Experimental results

Task: give the experimental result for Mg3Si4O10(OH)2 (P-1, talc, mean of six, M2 site, for Mg-O).
Answer: bond length 2.071 Å

Q: What bond length has been measured for NdSBr (P21/c, monoclinic, mean of 3 Nd-Br distances, for Nd-Br)?
A: 3.06 Å.